composition, source, bond length [Å]
"Er (to 6 neighbours in same close-packed layer, for Er-Er, 298 K)", measured, 3.559
"NiS (P63/mmc, β, NiAs type, for Ni-S)", measured, 2.38
"TiF4 (shortest (terminal) of three M-X distances in the MX6 octahedron, for Ti-F)", measured, 1.716
"Mn3SnC (cubic, shorter bonds, 0.67 of distribution, for Mn-C, 298 K)", measured, 1.958
"KCl (Fm-3m, rocksalt, for K-Cl)", measured, 3.145
"InAs (F-43m, zincblende, for In-As)", measured, 2.62
"CaTiSiO5 (titanite, mean of four bonds, tetrahedral Si site, for Si-O)", measured, 1.645
"Fe2P2O7 (P1, mean over first six-coordinated metal site, for Fe-O, 298 K)", measured, 2.16
"RuBr3 (Pmmn, within Ru2 pairs, for Ru-Ru)", measured, 2.73
"Ce3Co11B4 (P6/mmm, Ce3Co11B4 type, for Ce-Co)", measured, 2.85
"CoCl2(H2O)6 (C2/m, for Co-Cl)", measured, 2.445
"Cr2Al (I4/mmm, tI6, for Cr-Cr)", measured, 2.439
"CaMgSi2O6 (C2/c, diopside, mean over eight M2-O distances, natural near-ideal crystal, for Ca-O)", measured, 2.498
"LaB6 (Pm-3m, CaB6 type, intraoctahedral B-B distance, for B-B)", measured, 1.765
"SrPt(CN)4(H2O)5 (Pt-Pt spacing along chain, for Pt-Pt)", measured, 3.6
"InSb (tetrahedrally coordinated structure, for In-Sb)", measured, 2.79
"(XeF)(Sb2F11) (shorter of two unequal bonds, for Xe-F)", measured, 1.84
"PtAs2 (Pa-3, pyrite type, for As-As, 298 K)", measured, 2.42
"KCr(SO4)2(H2O)12 (alum, water H2O(2), second H, for O-H)", measured, 0.95
"BiOBr (Bi-halogen distance within layer, for Bi-Br)", measured, 3.18
"BaLaGa3O7 (P-421m, tetragonal, Ga-II to O-II site, for Ga-O)", measured, 1.791
"MnF3 (monoclinic, longest of three Mn-F pairs, Jahn-Teller distorted octahedron, for Mn-F)", measured, 2.09
"Na2UF6 (γ, orthorhombic, for Na-F)", measured, 2.38
"CsF (Fm-3m, NaCl type, 6-coordinated Cs, for Cs-F)", measured, 3
"CuPbAsS3 (seligmannite, shortest, Pb(2) site, for Pb-S)", measured, 2.89
"Cs2Mo12Se14 (R-3, within Mo(2) triangle, for Mo-Mo)", measured, 2.682
"SnS (P213, π (cubic), three nearest S atoms, for Sn-S)", measured, 2.7
"HIO3 (α, I=O, first of two, for I-O)", measured, 1.8
"BaS (Fm-3m, rock salt, for Ba-S, 298 K)", measured, 3.185
"Sr6Sb4Mn3O14(OH)10 (I-43d, powder, garnet-type (hydrogarnet-like), cubic, shortest of four Sr-O distances in SrO8, for Sr-O)", measured, 2.54
"CrK(SO4)2(H2O)12 (bond with O...O 2.72 A, for O-H)", measured, 0.95
"Ac (Fm-3m, ccp, for Ac-Ac, 298 K)", measured, 3.755